formula	band gap (measured) [eV]
GaAs (film, low temperature, -400 mV bias, photocurrent onset)	1.51
MoSe2 (indirect, photocurrent spectroscopy)	1.06
GaAs (F-43m, zincblende)	1.43
PbTe (direct, 300 K)	0.31
CuGaSe2 (film, spray pyrolysis)	1.5
Si (cubic, indirect (X), fit extrapolated to 0 K, 0 K)	1.17
Si (cubic, 300 K)	1.11
ZnGa2Se4 (defect chalcopyrite, approximate, 298 K)	2.2
Pb3O4 (red lead)	2.25
CuInS2 (chalcopyrite, direct, rounded value)	1.5
Sb2Os	0.2
GaN (hexagonal, 0 K)	3.48
Al2O3 (R-3c, α, direct)	8.8
PbTe (77 K)	0.22
Bi2Te3	0.18
InAs (extrapolated to 0 K, Varshni fit, 0 K)	0.42